Reported measurements

When HfB2 (hot hardness, 573 K) is measured, the not stated hardness is 16 GPa.
Researchers measured TiB2 (ceramic, hot hardness, 573 K) and found that its not stated hardness is 12.8 GPa.